[measured] Tl2Ba2CaCu2O8 (2212, annealed in argon flow at 400 C, approximate): superconducting temperature = 112 K
[measured] Bi2Sr2CaCu2O8.143 (film, 1.9e+21 carriers per cm³, underdoped; oxygen content inferred from Tc): superconducting temperature = 86.9 K
[measured] YBa2Cu3O7 (nominal O7, oxygen content not determined): superconducting temperature = 92 K
[measured] V0.5Ti0.49Ta0.01 (β, bcc): superconducting temperature = 7 K
[measured] AuLu: superconducting temperature = 0.35 K
[measured] Y2Ba5Cu7O15 (Pmm2, maximum Tc, oxygen content 15-δ): superconducting temperature = 98 K
[measured] La1.90Sr0.10CuO4 (ceramic, midpoint): superconducting temperature = 26 K
[measured] ZrNi2Ga (Fm-3m, Heusler, zero-field-cooled, 2.5 mT): superconducting temperature = 2.8 K
[measured] Zr3Si (Ti3P type, tP32): superconducting temperature = 0.5 K
[measured] Pt3Th7 (P63mc, D10_2): superconducting temperature = 0.98 K
[measured] Bi2Sr2CaCu2O8 (optimal stoichiometry): superconducting temperature = 85 K
[measured] KC8 (stage 1, prepared from powdered pyrolytic graphite): superconducting temperature = 0.08 K
[measured] Tm1.2Mo6Se8 (hR15): superconducting temperature = 6.3 K
[measured] Be: superconducting temperature = 0.02316 K
[measured] Nb3Sn (Pm-3n, A15, unirradiated): superconducting temperature = 17.9 K
[measured] Al5Nb34Ti25V5Zr31 (Im-3m, bcc): superconducting temperature = 6.18 K
[measured] Cs2RbC60 (zero magnetic field): superconducting temperature = 33 K
[measured] Bi0.26Tl0.74 (Pm-3m, L1_2, ordering uncertain): superconducting temperature = 4.15 K
[measured] Nb3Ge (amorphous): superconducting temperature = 3.7 K
[measured] Bi3Rh (orthorhombic): superconducting temperature = 3.2 K
[measured] Mg0.47Tl0.53 (Pm-3m, B2): superconducting temperature = 2.75 K
[measured] Tl2Ba2CaCu2O8 (nominal oxygen): superconducting temperature = 105 K
[measured] Tl0.7Cd0.3BaLaCuO5: superconducting temperature = 48 K
[measured] YBa2Cu3O7 (oxygen-deficient): superconducting temperature = 90 K